Measurements on TiSi2 (HV 0.10 (0.1 kgf load)) yield a Vickers hardness of 950 kgf/mm².

Measurements on TiB2 (298 K) yield a Vickers hardness of 3400 kgf/mm².

Measurements on VB2 (hexagonal) yield a Vickers hardness of 2150 kgf/mm².

Measurements on W2C (load 0.05 kgf) yield a Vickers hardness of 1990 kgf/mm².

By experiment, one obtains for Fe0.75Al0.125Si0.125 (Fm-3m, D03, annealed 100 h at 750 K) a Vickers hardness of 459 kgf/mm².

By experiment, one obtains for Nb (polycrystal, bcc, 99.97 wt%, recrystallized) a Vickers hardness of 65 kgf/mm².

By experiment, one obtains for Ti30.2Al9.8Zr1.6Nb9.5N48.9 (Fm-3m, film, NaCl type, arc ion plated on WC-8%Co, -200 V bias) a Vickers hardness of 3450 kgf/mm².

Measurements on SiC (ceramic, 0.3 kg load) yield a Vickers hardness of 2300 kgf/mm².

Measurements on Mo (Im-3m, bcc, 100 g load) yield a Vickers hardness of 172 kgf/mm².

By experiment, one obtains for Nb0.15Mo0.85 (polycrystal, HV 10, sintered, rolled, annealed 1700 °C 45 min) a Vickers hardness of 275 kgf/mm².

Measurements on VC (face-centred cubic) yield a Vickers hardness of 2010 kgf/mm².

Measurements on TaC (Fm-3m, NaCl type) yield a Vickers hardness of 1601 kgf/mm².

By experiment, one obtains for Na0.3CrS2(H2O) (schöllhornite, 15 g load) a Vickers hardness of 80 kgf/mm².

By experiment, one obtains for MgO (1073 K) a Vickers hardness of 130 kgf/mm².

Measurements on Rh0.607Ni0.393 (HV 5, 300 K) yield a Vickers hardness of 275 kgf/mm².

By experiment, one obtains for PbTe (Fm-3m, altaite, average, natural mineral) a Vickers hardness of 51 kgf/mm².

Measurements on Nb (polycrystal, recrystallised, HV 10) yield a Vickers hardness of 83 kgf/mm².

Measurements on C (graphite) yield a Vickers hardness of 12 kgf/mm².

By experiment, one obtains for Ti3Al (0.2 kgf load) a Vickers hardness of 530 kgf/mm².

By experiment, one obtains for Fe2O3 (γ, maghemite) a Vickers hardness of 410 kgf/mm².

Measurements on Rh0.8Cu0.2 (microhardness HV0.02) yield a Vickers hardness of 484 kgf/mm².

Measurements on Mo0.25V0.25Ti1.5Zr0.5Nb0.5 yield a Vickers hardness of 346.6 kgf/mm².

By experiment, one obtains for WC (microhardness) a Vickers hardness of 2180 kgf/mm².

Measurements on TiN (film, ion-plated PVD coating, 3-8 um thick) yield a Vickers hardness of 2300 kgf/mm².

By experiment, one obtains for Al0.3CoCrFeNi (polycrystal, induction-melted) a Vickers hardness of 141 kgf/mm².

By experiment, one obtains for AlN (P63mc, ceramic, wurtzite, high-pressure sintered, approximate value) a Vickers hardness of 1700 kgf/mm².

Measurements on Ni (film, dull electrodeposited coating) yield a Vickers hardness of 286 kgf/mm².

By experiment, one obtains for BN (cubic, HV 1 (1 kgf load)) a Vickers hardness of 4000 kgf/mm².

By experiment, one obtains for TaC (HV 1 (1 kgf load)) a Vickers hardness of 1800 kgf/mm².

Measurements on Cu (film, electrodeposited, acid electrolyte, dislocation density 8e10 cm-2) yield a Vickers hardness of 160 kgf/mm².

By experiment, one obtains for Pb5Sb4S11 (boulangerite, natural mineral, mean of reported values) a Vickers hardness of 148 kgf/mm².

By experiment, one obtains for NiS (millerite, mean of range 192-383, natural mineral) a Vickers hardness of 281 kgf/mm².